Laboratory data

| formula | elastic constant C66 [GPa], experimental |
|---|---|
| Mg1.82Fe0.18SiO4 (olivine, 298 K) | 78 |
| Mg2SiO4 (olivine (forsterite)) | 79 |
| Mg0.8Fe0.2SiO3 (orthorhombic pyroxene, 298 K) | 78 |
| Ca6Al2(SO4)3(OH)12(H2O)26 (ettringite) | 6.6 |
| CaB2Si2O8 (danburite, 298 K) | 75 |
| SiO2 (quartz, rotated AT-cut plate axes, not standard crystal axes) | 29 |
| C (P63/mmc, graphite) | 440 |
| Tl (P63/mmc, hcp, 300 K) | 2.7 |
| RbTiOPO4 (orthorhombic) | 57 |
| SiO2 (quartz, adiabatic) | 41 |
| MgF2 (tetragonal, 298 K) | 98 |
| La3Ga5SiO14 (langasite) | 42 |
| K2.89Li1.55Nb5.11O15 (tetragonal) | 70 |
| Ca(OH)2 (P-3m1, portlandite) | 35 |
| Co2SiO4 (300 K) | 65 |
| NH4H2PO4 | 6 |
| SiO2 (α-quartz) | 40 |
| Li2B4O7 (tetragonal (4mm)) | 47 |
| SiO2 (α-quartz, 773 K) | 47 |
| U (orthorhombic, adiabatic, 298 K) | 74 |
| BaSO4 (barite, 298 K) | 26 |
| NH4LiSO4 (305.15 K) | 16 |